Reported measurements

As measured, Mo (Im-3m, bcc, 293 K) is found to have a density of 10.28 g/cm³. MnFeSiO4 (Pnma, olivine, 298 K) was studied experimentally, and its density equals 4.249 g/cm³. As measured, FeTiO3 (ilmenite, approximate, natural mineral) is found to have a density of 4.75 g/cm³. As measured, Cu2GeS3 (cubic, X-ray density) is found to have a density of 4.36 g/cm³.